Reported measurements

Na2SO4(H2O)10 (monoclinic, 298 K) was studied experimentally, and its standard entropy equals 586 J/(mol K).

P4S3 (Pnma, 298 K) was studied experimentally, and its standard entropy equals 203 J/(mol K).

ZnI2 (298 K) was studied experimentally, and its standard entropy equals 161 J/(mol K).

U (orthorhombic, 298 K) was studied experimentally, and its standard entropy equals 50 J/(mol K).

CaO (298 K) was studied experimentally, and its standard entropy equals 40 J/(mol K).

As measured, Cd3(SO4)3(H2O)8 (298 K) is found to have a standard entropy of 689 J/(mol K).

As measured, Li (298 K) is found to have a standard entropy of 29 J/(mol K).

CsBr (298 K) was studied experimentally, and its standard entropy equals 114 J/(mol K).

As measured, Tl2O3 (cubic, 298 K) is found to have a standard entropy of 135 J/(mol K).

As measured, Mg5Al2Si3O10(OH)8 (clinochlore, 298.15 K) is found to have a standard entropy of 421 J/(mol K).

As measured, USn3 (298 K) is found to have a standard entropy of 202 J/(mol K).

NaBr(H2O)2 was studied experimentally, and its standard entropy equals 179 J/(mol K).

As measured, TiOCl (FeOCl type, 298 K) is found to have a standard entropy of 73 J/(mol K).

HgO (298 K) was studied experimentally, and its standard entropy equals 70 J/(mol K).

As measured, SiO2 (298 K) is found to have a standard entropy of 42 J/(mol K).

SeO2 (P42/mbc, tetragonal, 298.15 K) was studied experimentally, and its standard entropy equals 67 J/(mol K).